{"formula": "Al2O3 (corundum)", "source": "experimental", "band gap [eV]": 8.3}